Experiments find that CoO (for Co, 1173 to 1673 K) has a diffusion prefactor D0 of 0.0053 cm²/s.
Experiment gives Fe (α (ferrite), for C) a diffusion prefactor D0 of 0.0079 cm²/s.
Experiment gives Mg (P63/mmc, hcp, for Mg) a diffusion prefactor D0 of 1.5 cm²/s.
Experiment gives Si (for O) a diffusion prefactor D0 of 0.17 cm²/s.